[experimental] GaN (film, carbon-related hole trap, apparent activation energy, MOCVD-grown, for C): defect level above the valence band = 0.86 eV
[experimental] Ge (deep acceptor, isolated Mn at low doping, approximate, for Mn): defect level above the valence band = 0.16 eV
[experimental] SiC (P63mc, 6H, acceptor, optical ionisation energy, for Al): defect level above the valence band = 0.257 eV
[experimental] Si (for Ba): defect level above the valence band = 0.07 eV
[experimental] GaAs (acceptor, optical ionization energy, for Mn): defect level above the valence band = 0.1 eV
[experimental] InP (acceptor, for Mn): defect level above the valence band = 0.22004 eV
[experimental] SiC (3C, acceptor, for Ga, 300 K): defect level above the valence band = 0.344 eV
[experimental] FeSi2 (ceramic, low-temperature semiconducting phase, acceptor, Fe0.92Mn0.08Si2, low purity, for Mn, 200 to 500 K): defect level above the valence band = 0.118 eV
[experimental] ZnSe (acceptor, Se site, second of two levels, for Sb): defect level above the valence band = 1.3 eV
[experimental] GaAs (acceptor, for Cd): defect level above the valence band = 0.03 eV
[experimental] Si (level H210, hydrogenated p-type, for Pt-H complex): defect level above the valence band = 0.4 eV
[experimental] C (Fd-3m, film, diamond, acceptor, homoepitaxial MPCVD film, [B] 5e16 to 5e18 cm-3, conductivity activation energy, for B): defect level above the valence band = 0.36 eV
[experimental] C (diamond, acceptor ionisation energy, for B): defect level above the valence band = 0.37 eV
[experimental] Cu2ZnSnS4 (film, acceptor, assigned by comparison with calculation, for Cu on Zn antisite): defect level above the valence band = 0.113 eV
[experimental] CdSnP2 (acceptor, copper-related complex centre, from emission band maximum, for Cu, 80 K): defect level above the valence band = 0.16 eV
[experimental] GaAs (acceptor, rounded value, for Mn): defect level above the valence band = 0.1 eV
[experimental] GaAs (acceptor, for Cu): defect level above the valence band = 0.155 eV
[experimental] GaAs (acceptor, for Sc): defect level above the valence band = 0.87 eV
[experimental] GaAs (Cr2+/Cr3+ level, hole emission activation energy, semi-insulating Cr-doped substrate, for Cr): defect level above the valence band = 0.781 eV
[experimental] GaP (isoelectronic hole trap, for Bi): defect level above the valence band = 0.04 eV
[experimental] Si (hole trap, metastable pair, for FeV pair (interstitial Fe + vacancy)): defect level above the valence band = 0.33 eV
[experimental] SiC (6H, acceptor, for B): defect level above the valence band = 0.65 eV
[experimental] GaP (donor (0/+), substitutional on cation site, for Cr): defect level above the valence band = 0.5 eV
[experimental] C (Fd-3m, diamond, acceptor, activation energy at 1e18 cm-3 boron, for B): defect level above the valence band = 0.35 eV